Tetraindium tritelluride ($E_g$ = 0.48 eV) is a narrow-gap material. Consider neodymium ditelluride, which has a band gap of around 0.48 eV. Mo3Tc is a metallic conductor, and has no band gap. Tc2Zr is metallic, so its band gap is 0 eV.